Laboratory data

Researchers measured Dy2PbS4 (orthorhombic) and found that its unit cell is a = 7.95 Å, b = 28.72 Å, c = 12.04 Å.

When CaAl2SiO6 (Ca-Tschermaks (clinopyroxene)) is measured, the unit cell is a = 9.61 Å, b = 8.65 Å, c = 5.27 Å.

When PbF2 (cubic) is measured, the unit cell is a = 5.95 Å.

Researchers measured TiAl2Fe (Fm-3m, T2, Mg6Cu16Si7 type) and found that its unit cell is a = 11.99 Å.

Researchers measured NaGd(WO4)2 (I41/a, scheelite) and found that its unit cell is a = 5.24 Å, c = 11.38 Å.

When (NH4)3SiF7 (P4/mbm, K3SiF7 type) is measured, the unit cell is a = 8.04 Å, c = 5.84 Å.

Researchers measured Ga2Tb3 (I4/mcm, Ga2Gd3 type) and found that its unit cell is a = 11.6 Å, c = 14.86 Å.

When AlPO4 (berlinite (trigonal), 373 K) is measured, the unit cell is a = 4.95 Å, c = 10.95 Å.

When NaAl3(PO4)2(OH)4(H2O)2 (wardite, tetragonal) is measured, the unit cell is a = 7.03 Å.

Researchers measured AgBr (463 K) and found that its unit cell is a = 5.82 Å.

Researchers measured Ag2Se (α, orthorhombic) and found that its unit cell is a = 4.33 Å.

Researchers measured AgGaGe4Se10 (orthorhombic) and found that its unit cell is a = 12.43 Å, b = 23.8 Å, c = 7.15 Å.

When Sr0.5Ba0.5Nb2O6 (film, film on Nb-doped SrTiO3 (001)) is measured, the unit cell is c = 3.95 Å.

When SnBr4 (monoclinic, 293 K) is measured, the unit cell is a = 10.59 Å, b = 7.1 Å, c = 10.66 Å.

When Fe23B6 (complex fcc, primary crystals formed from Fe-based bulk metallic glass, rounded value) is measured, the unit cell is a = 11 Å.

When Sn (tetragonal, 298 K) is measured, the unit cell is a = 5.82 Å, c = 3.17 Å.

When Fe2.19Zr0.81 (P63/mmc, MgNi2 type) is measured, the unit cell is a = 4.96 Å, c = 16.2 Å.

When NaMnCrF6 (P321) is measured, the unit cell is a = 8.99 Å, c = 5 Å.

Researchers measured Al2La (Fd-3m, C15 Cu2Mg type) and found that its unit cell is a = 8.14 Å.

Researchers measured Ti2C (Fd-3m, ordered carbon vacancies, 33 at.% C) and found that its unit cell is a = 8.6 Å.

When Y (P63/mmc, hcp) is measured, the unit cell is a = 3.63 Å, c = 5.75 Å.

Researchers measured BiCrO3 (powder, orthorhombic, minority phase (10-15 wt%) within monoclinic BiCrO3, 298 K) and found that its unit cell is a = 5.57 Å, b = 7.74 Å, c = 5.48 Å.

Researchers measured Fe2(WO4)3 (tetragonal) and found that its unit cell is a = 10.66 Å, c = 7.11 Å.

When YFe10Si2 (I4/mmm, ThMn12 type) is measured, the unit cell is a = 8.37 Å, c = 4.74 Å.

Researchers measured MoSe2 (P63/mmc, 2H) and found that its unit cell is a = 3.29 Å, c = 12.92 Å.

Researchers measured Fe2Lu (Fd-3m, MgCu2 type) and found that its unit cell is a = 7.21 Å.

When Pa2O5 (orthorhombic) is measured, the unit cell is a = 6.92 Å, b = 4.02 Å, c = 4.18 Å.

Researchers measured Ag2FePbTe4 (orthorhombic) and found that its unit cell is a = 8.2 Å, b = 6.99 Å, c = 6.17 Å.

Researchers measured KBH4 (rock-salt, 298 K) and found that its unit cell is a = 6.73 Å.

When Al2S3 (α, wurtzite (ordered)) is measured, the unit cell is a = 6.42 Å, c = 17.83 Å.

When BaSO4 (baryte) is measured, the unit cell is a = 8.88 Å, b = 5.45 Å, c = 7.15 Å.

When K2NaScF6 (cubic, perovskite-related) is measured, the unit cell is a = 8.48 Å.